Measured properties

Experiment gives Ca(Tb0.5Ta0.5)O3 (perovskite-type) a density of 6.551 g/cm³. Experiment gives Al2(PO4)(OH)3 (C2/m, augelite, calculated from X-ray cell) a density of 2.702 g/cm³. Experiment gives Bi2Te3 (rhombohedral) a density of 7.85 g/cm³. Experiment gives SiC (polycrystal, chemical vapour composite, beta-SiC seeded with alpha-SiC grains, 298 K) a density of 3.21 g/cm³. Experiment gives CuInSe2 (I-42d, chalcopyrite) a density of 5.65 g/cm³. Experiment gives MgAl2O4 (ceramic, spinel) a density of 3.59 g/cm³. Experiment gives Kr (fcc) a density of 3.07 g/cm³. Experiments find that Sr2(B5O8(OH))2B(OH)3(H2O) (veatchite) has a density of 2.69 g/cm³.